Values from experiment

## Zn0.5Ni0.5Fe2O4 (Fd-3m, polycrystal, spinel)
Measured results
magnetic order: ferrimagnetic

## K6Eu2Zn5Ge41 (type-I clathrate)
Measured results
magnetic order: ferromagnetic

## PrFe4Sb12 (filled skutterudite)
Measured results
magnetic order: ferromagnetic

## V4O7
Measured results
magnetic order: antiferromagnetic

## MnP (Pnma, MnP type)
Measured results
magnetic order: ferromagnetic

## La1.2Sr1.8Mn2O7 (bulk)
Measured results
magnetic order: ferromagnetic

## Ba3Mg2Fe24O41 (Z-type hexagonal ferrite)
Measured results
magnetic order: ferrimagnetic

## Ba2FeSbO6 (hexagonal perovskite)
Measured results
magnetic order: antiferromagnetic